Experimental results

As measured, GaAs (8e+18 carriers per cm³, n-type, 300 K) is found to have a thermal conductivity of 39 W/(m K).